Reported measurements

## Fe0.612Ni0.388 (fcc, approximate value, along [100])
Experimental results
saturation magnetostriction: -8 10⁻⁶

## Fe2O3 (polycrystal, maghemite (γ), 298 K)
Experimental results
saturation magnetostriction: -5 10⁻⁶

## CuFe2O4 (tetragonal spinel)
Experimental results
saturation magnetostriction: -10 10⁻⁶

## (CoO)0.48(Fe2O3)0.52 (polycrystal, 298 K)
Experimental results
saturation magnetostriction: -110 10⁻⁶

## (MnO)13(MgO)44(Fe2O3)43 (nominal oxide composition, along [111], 300 K)
Experimental results
saturation magnetostriction: -13.6 10⁻⁶

## Li0.5Fe2.5O4 (polycrystal, 298 K)
Experimental results
saturation magnetostriction: -8 10⁻⁶

## Ni1.1Fe1.9O4 (polycrystal, non-oriented polycrystal, 298 K)
Experimental results
saturation magnetostriction: -26 10⁻⁶

## MnFe2O4 (spinel, along [111])
Experimental results
saturation magnetostriction: -1 10⁻⁶

## Fe0.751Al0.249 (13.8 wt% Al)
Experimental results
saturation magnetostriction: 40 10⁻⁶

## Fe83Ga17 (polycrystal, parallel minus perpendicular strain (3/2 lambda_s), textured rolled sheet, sulfur annealed 1200 C)
Experimental results
saturation magnetostriction: 156.8 10⁻⁶

## Fe (Im-3m, bcc, along [100], 298 K)
Experimental results
saturation magnetostriction: 22.5 10⁻⁶

## Fe0.925Si0.075 (along [100], 77 K)
Experimental results
saturation magnetostriction: 16 10⁻⁶